{"formula": "CuCl2(H2O)2 (Pmna, at 589 nm, eriochalcite, middle principal value)", "source": "experimental", "refractive index": 1.685}
{"formula": "MgSiO3 (at 589 nm, enstatite, mean index)", "source": "experimental", "refractive index": 1.659}
{"formula": "Si (mid-infrared)", "source": "experimental", "refractive index": 3.4}
{"formula": "ZnSe (at 600 nm, CVD, Raytheon Raytran)", "source": "experimental", "refractive index": 2.61}
{"formula": "Y3Al5O12 (Ia-3d, at 500 nm, garnet)", "source": "experimental", "refractive index": 1.8422}
{"formula": "Be3Al2Si6O18 (at 589 nm, beryl, natural emerald, trace Cr, Burbar Colombia, along c)", "source": "experimental", "refractive index": 1.569}
{"formula": "GaAs (at 25050 nm)", "source": "experimental", "refractive index": 3.058}
{"formula": "UF3Cl (at 589 nm, monoclinic, greatest principal value)", "source": "experimental", "refractive index": 1.755}